Measured properties

LiCl by measurement -> Grüneisen parameter 1.54
Fe2O3 (R-3c, hematite, from expansion, adiabatic bulk modulus, density and Cp; sample density 5.007 g/cm3) by measurement -> Grüneisen parameter 1.45
CsI (Pm-3m, CsCl structure, 298 K) by measurement -> Grüneisen parameter 2
KI (Fm-3m, NaCl structure) by measurement -> Grüneisen parameter 1.54
CaTiO3 (orthorhombic perovskite, 293 K) by measurement -> Grüneisen parameter 1.7